Experimental results

According to lab measurements, P3N3Cl2Br4 (293 K) has a density of 2.84 g/cm³. In the laboratory, CaF2 (Fm-3m, fluorite, specific gravity of natural mineral) shows a density of 3.18 g/cm³. In the laboratory, NaAlSi3O8 (P-1, low albite, from X-ray cell) shows a density of 2.621 g/cm³. According to lab measurements, NaIO4(H2O)3 (R3, trigonal) has a density of 3.22 g/cm³. According to lab measurements, PrB4 has a density of 5.74 g/cm³. In the laboratory, BiB3O6 shows a density of 4.9 g/cm³. According to lab measurements, Si (bulk, slightly doped) has a density of 2.33 g/cm³. In the laboratory, CuO (C2/c, tenorite, X-ray density from cell volume) shows a density of 6.515 g/cm³. In the laboratory, CoSe (freboldite, calculated from X-ray cell) shows a density of 7.7 g/cm³. In the laboratory, GeO2 (quartz type) shows a density of 4.28 g/cm³. In the laboratory, LiTaO3 (trigonal (3m)) shows a density of 7.46 g/cm³. In the laboratory, Ti3Al (P63/mmc, DO19) shows a density of 4.23 g/cm³. According to lab measurements, LiAlSi4O10 (P2/c, petalite) has a density of 2.4 g/cm³. According to lab measurements, Na3Fe(PO4)(CO3) (P21/m, bonshtedtite) has a density of 2.95 g/cm³. According to lab measurements, Ca3Al2(SiO4)3 (Ia-3d, garnet) has a density of 3.53 g/cm³. According to lab measurements, YNbO4 (C2/c, β-fergusonite, calculated from cell) has a density of 5.57 g/cm³. In the laboratory, CdTb2S4 (I-43d, Th3P4 type, directly measured) shows a density of 5.8 g/cm³. According to lab measurements, Sn(H2PO4)2 (296 K) has a density of 3.167 g/cm³. In the laboratory, CuAlTe2 (I-42d, chalcopyrite) shows a density of 5.5 g/cm³. In the laboratory, Mg3.41Al1.18Si3.41O12 (majorite-pyrope garnet, 298 K) shows a density of 3.555 g/cm³. According to lab measurements, SnF4 (tetragonal, 298 K) has a density of 4.78 g/cm³. In the laboratory, ReTe2 (Pbca, orthorhombic) shows a density of 9.712 g/cm³. According to lab measurements, ZrSiO4 (I41/amd, zircon, specific gravity, gem-quality natural mineral) has a density of 4.69 g/cm³. According to lab measurements, BeB12 has a density of 2.42 g/cm³.